Values from experiment

Y2Si2O7 (γ) | experimental | Young's modulus 155 GPa
Zr0.83Ce0.17O2 (P42/nmc, ceramic, tetragonal) | experimental | Young's modulus 193.43 GPa
MgO (along [111]) | experimental | Young's modulus 336.47 GPa
Cu0.8861Mn0.1139 (290 K) | experimental | Young's modulus 120.9 GPa